Reported measurements

According to lab measurements, Na4K3Mg(CrO4)B24O39(OH)(H2O)12 (P-31c, iquiqueite, measured specific gravity) has a density of 2.05 g/cm³. According to lab measurements, Pb3O4 (minium) has a density of 9.05 g/cm³. In the laboratory, PbTe (Fm-3m, rock-salt) shows a density of 8.22 g/cm³. According to lab measurements, MgBr2(H2O)6 (calculated X-ray density) has a density of 2.076 g/cm³. According to lab measurements, Cu (99.99% Cu, 293 K) has a density of 8.89 g/cm³. According to lab measurements, TlCl3 (298 K) has a density of 4.7 g/cm³. According to lab measurements, YBa2Cu3O7 (oxygen content 7-x) has a density of 6.3 g/cm³. In the laboratory, P (black, orthorhombic) shows a density of 2.691 g/cm³. According to lab measurements, Be3Al2Si6O18 (beryl, flux-grown synthetic emerald) has a density of 2.65 g/cm³. In the laboratory, MnFe2(PO4)2(OH)2(H2O) (kryzhanovskite) shows a density of 3.31 g/cm³. According to lab measurements, BaF2 has a density of 4.9 g/cm³. In the laboratory, SiB4 (rhombohedral) shows a density of 2.44 g/cm³.